compound & method & heat capacity [J/(mol K)] \\
\hline
Y3Sc2Ga3O12 (Ia-3d, garnet, Nd,Cr-doped laser crystal) & experiment & 404 \\
CaCl2(H2O)6 & experiment & 313 \\
Si (hyper-pure grade, 298.41 K) & experiment & 20.01 \\
Fe2O3 (haematite (α), 273 K) & experiment & 97.5 \\
AlO(OH) (boehmite, 298 K) & experiment & 54.24 \\
Au (interpolated between 273 and 323 K, 300 K) & experiment & 25.2 \\
Sr2TiO4 (298 K) & experiment & 134.7 \\
VCl3 (298 K) & experiment & 93.2 \\